Q: What cohesive energy has been measured for K (enthalpy of atomisation at 298.15 K, 298 K)?
A: 89.6 kJ/mol.

Q: What cohesive energy has been measured for Mo (heat of atomization)?
A: 658 kJ/mol.

Q: What cohesive energy has been measured for Te (enthalpy of formation of monatomic gas at 298 K, 298 K)?
A: 215.6 kJ/mol.

Q: What cohesive energy has been measured for Nb (enthalpy of atomization at 298 K, 298 K)?
A: 724 kJ/mol.

Q: What cohesive energy has been measured for Be (standard enthalpy of atomisation)?
A: 327 kJ/mol.

Task: give the experimental result for B (standard enthalpy of atomisation from the element's standard state, not 0 K energy).
Answer: cohesive energy 565 kJ/mol

Task: give the experimental result for Au (Fm-3m, fcc, sublimation enthalpy at 298 K, 298 K).
Answer: cohesive energy 366.1 kJ/mol

Task: give the experimental result for Nd (enthalpy of atomisation at 298 K, 298.15 K).
Answer: cohesive energy 327.6 kJ/mol